Measured properties

compound & method & resistivity [μΩ cm] \\
\hline
Ag0.010Pd0.990 (1 wt% Ag, 300 K) & experiment & 12.08 \\
Ta (polycrystal, 78.2 K) & experiment & 2.5 \\
Pd (293 K) & experiment & 9.96 \\
Ga (orthorhombic, near room temperature, exact temperature unclear, along a) & experiment & 17.3 \\
Ag0.861Al0.139 (3.89 wt% Al, homogeneous solid solution, 273 K) & experiment & 18.75 \\
Co (α, hcp, 293 K) & experiment & 6.25 \\
Al (wire, 293 K) & experiment & 3.03 \\
Al (298 K) & experiment & 2.75 \\
Ni0.8068Fe0.1394Ta0.0538 & experiment & 64 \\
HfC (cubic face-centered) & experiment & 45 \\
W (2000 K) & experiment & 57.1 \\
Cr5Si3 (298 K) & experiment & 114 \\
Au0.982Ag0.018 (99 wt% Au, 400 K) & experiment & 3.63 \\
Ag (conductivity, 273 K) & experiment & 1.51 \\
Au & experiment & 2.212 \\
Tl2Ba2CuO6 (normal state, just above Tc, along c, 75 K) & experiment & 100000 \\
Mg0.9090Al0.0910 (293 K) & experiment & 17.4 \\
Li (426.45 K) & experiment & 14.73 \\
Ba & experiment & 29.8 \\
Cr (electrolytic chromium, 293 K) & experiment & 14.1 \\
W (film, CVD film 60-200 nm thick, annealed up to 1000 °C) & experiment & 8 \\
La1.92Sr0.08CuO4 (underdoped, in the basal plane, 300 K) & experiment & 860 \\
Cu (ideal, residual resistivity subtracted, 273 K) & experiment & 1.545 \\
Zn (273 K) & experiment & 5.3 \\
Cu (123 K) & experiment & 0.567 \\
Cu (bulk pure metal, 295 K) & experiment & 1.7 \\
W (2000 K) & experiment & 56.7 \\
Ce (273 K) & experiment & 73 \\
Pt (273 K) & experiment & 9.8 \\
Al (approximate, 293 K) & experiment & 2.6 \\
CoSi2 (film, approximate, typical of reacted or sputtered films) & experiment & 20 \\
Be (polycrystal, 973.2 K) & experiment & 26 \\